Measured properties

## CaYAlO4 (Nd-doped, along c, 298 K)
Experimental results
refractive index: 1.909

## Tl2Cu(SeO4)2(H2O)6 (at 486 nm, monoclinic, middle principal value)
Experimental results
refractive index: 1.6709

## Cu (at 1000 nm)
Experimental results
refractive index: 0.224

## ZnS (P63mc, at 360 nm, wurtzite, in the basal plane)
Experimental results
refractive index: 2.705

## GaSe (at 1547 nm)
Experimental results
refractive index: 2.75

## Sr(AlO2)2 (at 589 nm, greatest principal value)
Experimental results
refractive index: 1.663

## (NH4)2PdCl4 (at 589 nm, in the basal plane)
Experimental results
refractive index: 1.736

## Mg5.11Fe1.89Si8O22F2 (at 589 nm, cummingtonite, monoclinic, least principal value)
Experimental results
refractive index: 1.604

## MnSiF6(H2O)6 (at 486 nm, in the basal plane)
Experimental results
refractive index: 1.3605

## Be (at 413.3 nm, 298 K)
Experimental results
refractive index: 2.95

## (ZrO2)0.8893(Yb2O3)0.1107
Experimental results
refractive index: 2.05

## H2Na2Ca(PO4)2(H2O)3 (at 589 nm, greatest principal value)
Experimental results
refractive index: 1.506